Reported measurements

formula	thermal conductivity (measured) [W/(m K)]
Si3N4 (ceramic, hot-pressed, mean over range, 300 to 1260 K)	20
Mo (373 K)	150
Mo (173 K)	145
Y2O3 (cubic, 1923 K)	3
Al2O3 (ceramic, 99.5% purity, density 3880 kg/m3, 300 K)	36
AlN (ceramic, 98% AlN ceramic, 298 to 573 K)	180
Pb0.999In0.001Te (polycrystal, lattice part, n-type SPS bulk, 300 K)	1.9
UBe13 (923 K)	37
InSb (n-type thermoelectric material, 773 K)	7.5
Yb (373 K)	34.3
Te (along c, 373.2 K)	2.9
Al2O3 (ceramic, 99.5% alumina, sintered, not fully dense, 373 K)	27.2
GeTe (lattice part, broad maximum between 70 and 100 K, 70 to 100 K)	5.3
AlN (ceramic, sintered with YF3 additive, reduced oxygen, 298 K)	210
Ba (Im-3m, bcc)	17
Ag (700 K)	406.9